Experimental results

BiFeO3 (weak ferromagnetism) | measured | magnetic order antiferromagnetic